Values from experiment

Measurements on Sr(NO3)2 yield a heat of fusion of 44.6 kJ/mol. Measurements on BF3 yield a heat of fusion of 4.244 kJ/mol. By experiment, one obtains for Sn (tetragonal) a heat of fusion of 7 kJ/mol. Measurements on Dy (β) yield a heat of fusion of 11.06 kJ/mol. Measurements on Cu2S yield a heat of fusion of 11.3 kJ/mol. By experiment, one obtains for Cd (distorted hexagonal) a heat of fusion of 6.19 kJ/mol. By experiment, one obtains for YbCl3 a heat of fusion of 35.4 kJ/mol. By experiment, one obtains for Mg (P63/mmc, hcp) a heat of fusion of 8.95 kJ/mol. By experiment, one obtains for H2O (ice, at the normal melting point) a heat of fusion of 6.01 kJ/mol. By experiment, one obtains for Cu (commercial-purity copper CW004A) a heat of fusion of 13.1 kJ/mol. Measurements on NbF5 (monoclinic) yield a heat of fusion of 12.22 kJ/mol. By experiment, one obtains for Sm (cI) a heat of fusion of 8.62 kJ/mol. Measurements on RbI yield a heat of fusion of 22.05 kJ/mol. Measurements on NaBO2 yield a heat of fusion of 36.23 kJ/mol. By experiment, one obtains for Xe (solid) a heat of fusion of 2.1 kJ/mol. Measurements on N2 (solid) yield a heat of fusion of 0.71 kJ/mol.